{"formula": "Fe0.35NbS2 (zigzag order)", "source": "experimental", "magnetic order": "antiferromagnetic"}
{"formula": "TmFeAl (P63/mmc, MgZn2 type)", "source": "experimental", "magnetic order": "ferromagnetic"}
{"formula": "Pr0.5Ca0.5MnO3 (charge-ordered)", "source": "experimental", "magnetic order": "antiferromagnetic"}
{"formula": "FeCl3 (trigonal)", "source": "experimental", "magnetic order": "antiferromagnetic"}
{"formula": "NpRh2Sn (Pnma, polycrystal, Fe3C type)", "source": "experimental", "magnetic order": "antiferromagnetic"}
{"formula": "YbAs (Fm-3m, NaCl type, type III ordering)", "source": "experimental", "magnetic order": "antiferromagnetic"}
{"formula": "Co2TiSn", "source": "experimental", "magnetic order": "ferromagnetic"}
{"formula": "K2MnF4", "source": "experimental", "magnetic order": "antiferromagnetic"}
{"formula": "PtMn (P4/mmm, L1_0, collinear C-type)", "source": "experimental", "magnetic order": "antiferromagnetic"}
{"formula": "Cr (α)", "source": "experimental", "magnetic order": "antiferromagnetic"}
{"formula": "ZnCr2O4 (Fd-3m)", "source": "experimental", "magnetic order": "antiferromagnetic"}
{"formula": "FeO (rocksalt)", "source": "experimental", "magnetic order": "antiferromagnetic"}
{"formula": "FeOOH (goethite (α), with weak ferromagnetism)", "source": "experimental", "magnetic order": "antiferromagnetic"}
{"formula": "InCrO3 (orthorhombic)", "source": "experimental", "magnetic order": "antiferromagnetic"}
{"formula": "Ni3Pt (cubic, ordered)", "source": "experimental", "magnetic order": "ferromagnetic"}
{"formula": "Co2B", "source": "experimental", "magnetic order": "ferromagnetic"}